Measurements on GeLaPt (tI12 (LaPtSi)) yield a superconducting temperature of 3.53 K.